Measurements on CdS (P63mc, wurtzite) yield an electron mass of 0.14 m_e.
Measurements on Bi0.9Sb0.1 (1e+14 carriers per cm³, cyclotron mass at Fermi level, L-point ellipsoid axis, along C1) yield an electron mass of 0.0019 m_e.
Measurements on Si (Delta valley, in units of free electron mass, transverse) yield an electron mass of 0.19 m_e.
By experiment, one obtains for AlAs (X valley, approximate, longitudinal) an electron mass of 1.1 m_e.
By experiment, one obtains for Si (density-of-states) an electron mass of 1.1 m_e.
By experiment, one obtains for Ge (diamond structure, transverse) an electron mass of 0.081 m_e.
By experiment, one obtains for CdTe an electron mass of 0.09 m_e.
Measurements on Ge (density-of-states, all 4 valleys combined, 300 K) yield an electron mass of 0.56 m_e.
Measurements on Cd3As2 (tetragonal, n-type, degenerate analysis, 298 K) yield an electron mass of 0.046 m_e.
Measurements on SnO2 (P42/mnm, transverse) yield an electron mass of 0.3 m_e.
Measurements on AgCl (polaron mass, low temperature) yield an electron mass of 0.43 m_e.
Measurements on PbS (density-of-states) yield an electron mass of 0.16 m_e.
Measurements on InP (F-43m, polycrystal, 7.3e+18 carriers per cm³, zincblende, Te-doped, 300 K) yield an electron mass of 0.094 m_e.
Measurements on InN (P63mc, wurtzite) yield an electron mass of 0.07 m_e.
Measurements on HgSe (F-43m, zincblende) yield an electron mass of 0.05 m_e.
Measurements on GaP (cubic, X valley, low temperature, longitudinal) yield an electron mass of 2 m_e.
By experiment, one obtains for InP an electron mass of 0.079 m_e.
Measurements on GaN (293 K) yield an electron mass of 0.22 m_e.
By experiment, one obtains for SiC (F-43m, 3C, longitudinal) an electron mass of 0.68 m_e.
Measurements on InP (zone-centre conduction band minimum) yield an electron mass of 0.077 m_e.
By experiment, one obtains for GaN (P63mc, wurtzite, along c, 300 K) an electron mass of 0.21 m_e.
By experiment, one obtains for GaAs (band edge, consensus of experiments, 300 K) an electron mass of 0.063 m_e.
By experiment, one obtains for InSb (3.5e+17 carriers per cm³, n-type, heavily doped, at Fermi level) an electron mass of 0.023 m_e.
By experiment, one obtains for InGaZnO4 (epitaxial film) an electron mass of 0.32 m_e.